## VBr3 (FeCl3 type, 298 K)
Experimental results
unit cell: a = 6.4 Å, c = 18.53 Å

## CdGa2S4 (tetragonal chalcopyrite type, Bridgman-grown)
Experimental results
unit cell: a = 5.546 Å, c = 10.169 Å